compound, source, magnetic anisotropy constant [MJ/m³]
"BaAl0.4Fe11.6O19 (P63/mmc, M structure (magnetoplumbite), K1, 298 K)", experimental, 0.29
Fe0.25Co0.25Ni0.5 (653 K), experimental, -0.0003
"Ba3Zn2Fe24O41 (Z-type hexagonal ferrite, 293 K)", experimental, 0.06
"Fe (K1, with K2 term, 473 K)", experimental, 0.03
"YLu2Fe5O12 (garnet, cubic K1, possibly affected by rare-earth impurities, 4.2 K)", experimental, -0.0029
"Fe0.50Co0.10Ni0.40 (Fm-3m, fcc, K1; alloy percentages not stated as at.% or wt.%, 295 K)", experimental, 0.0061
"Fe0.3Co0.7 (K1, 293 K)", experimental, -0.0433
NiFe2O4 (90 K), experimental, -0.0106
NdFe11TiN1.5 (298 K), experimental, 4.7
"BaFe12O19 (polycrystal, M-type hexaferrite, K1, from magnetisation up to 10 kOe, 298 K)", experimental, 0.22
"Y3Fe5O12 (K1, doped with 0.40 wt% Ru and 0.30 wt% Zn, 77 K)", experimental, 0.037
"Fe0.940Si0.060 (K1; 3.1 wt% Si, 195 K)", experimental, 0.0405
"BaFe12O19 (M-type hexaferrite, platelets)", experimental, 0.33
Co0.0358Mn0.820Fe2.135O4 (290 K), experimental, 0.00443
CeCo3.5Cu1.0Fe0.5, experimental, 2.9
"Ni0.587Fe0.413 (cooled at 1.2 C/h, more nearly ordered, 298 K)", experimental, -0.00035
"Co0.5Fe0.5 (cubic, K1, 298 K)", experimental, -0.0068
"Fe2O3 (γ (maghemite), 298 K)", experimental, -0.005
"CrO2 (film, epitaxial, easy axis along c, 298 K)", experimental, 0.027
"MnFe2O4 (spinel, 4.2 K)", experimental, -0.04
"Sm2Fe17N3 (slightly nitrogen-deficient, N3-delta, 453 K)", experimental, 4.7
"Mn0.57Ni0.20Fe2.23O4 (K1, 90 K)", experimental, -0.0095
"Ni (fcc, 300 K)", experimental, -0.0045
"Ba3Cu2O4Cl2 (Pmma, antiferromagnet, easy a-axis, from threshold field and susceptibilities, 1.7 K)", experimental, 0.011
"Mn0.91Co0.094Fe1.97O4 (K1, 200 K)", experimental, 0.04075
Y2Fe14B, experimental, 0.8
"Gd2Co17 (hexagonal, uniaxial Ku1, 298 K)", experimental, -0.3
"Co0.8Cr0.2 (P63/mmc, hcp, uniaxial perpendicular anisotropy Ku, 293 K)", experimental, 0.05
"MnFe2O4 (cubic, K1, 298 K)", experimental, -0.003
"SrFe12O19 (P63/mmc, magnetoplumbite, uniaxial K1)", experimental, 0.3
"Li0.013Fe2.966O4 (K1, 290 K)", experimental, -0.0109
"Mn0.20Ni0.40Fe2.40O4 (K1, 90 K)", experimental, -0.0062